Laboratory data

In the laboratory, MnSeO4 shows a Néel temperature of 28 K.
In the laboratory, DyCrO3 (Dy sublattice ordering) shows a Néel temperature of 2.2 K.
According to lab measurements, SmZn2 (Imma, KHg2 type) has a Néel temperature of 45 K.
According to lab measurements, LiFe2F6 (tri-rutile) has a Néel temperature of 105 K.